{"formula": "DyCo12B6 (R-3m, SrNi12B6 type, 298 K)", "source": "experimental", "unit cell": "c = 7.439 Å"}
{"formula": "SiSSe (orthorhombic, shock-synthesised)", "source": "experimental", "unit cell": "a = 5.271 Å, b = 9.88 Å, c = 6.65 Å"}
{"formula": "KNd(PO3)4 (α)", "source": "experimental", "unit cell": "a = 8.007 Å, b = 8.433 Å, c = 7.28 Å"}
{"formula": "ScFe1.35Al0.65 (P63/mmc, MgZn2 type)", "source": "experimental", "unit cell": "a = 5.108 Å, c = 8.319 Å"}
{"formula": "Nb0.8Pt0.2 (Pm-3n, polycrystal, W3O type (cP8))", "source": "experimental", "unit cell": "a = 5.174 Å"}
{"formula": "ZrSe2 (P-3m1, CdI2 type)", "source": "experimental", "unit cell": "a = 3.8 Å"}
{"formula": "ZnPb(SCN)4 (orthorhombic)", "source": "experimental", "unit cell": "a = 9.169 Å, b = 6.061 Å, c = 20.968 Å"}
{"formula": "Ag (cF4, 298 K)", "source": "experimental", "unit cell": "a = 4.086 Å"}
{"formula": "K2Cr2O7 (β, monoclinic)", "source": "experimental", "unit cell": "a = 7.47 Å, b = 7.35 Å, c = 12.97 Å"}
{"formula": "ScSb (Fm-3m, NaCl type)", "source": "experimental", "unit cell": "a = 5.838 Å"}
{"formula": "MoSi2 (tetragonal)", "source": "experimental", "unit cell": "a = 3.2 Å, c = 7.861 Å"}
{"formula": "AgGaS2", "source": "experimental", "unit cell": "a = 5.755 Å"}
{"formula": "V2GeC (P63/mmc, Cr2AlC type)", "source": "experimental", "unit cell": "c = 12.25 Å"}
{"formula": "MnSe (Fm-3m, NaCl type)", "source": "experimental", "unit cell": "a = 5.448 Å"}
{"formula": "MnAl6 (MnAl6 type)", "source": "experimental", "unit cell": "a = 6.498 Å, b = 7.552 Å, c = 8.87 Å"}
{"formula": "SrGeOS2 (orthorhombic)", "source": "experimental", "unit cell": "b = 8.062 Å"}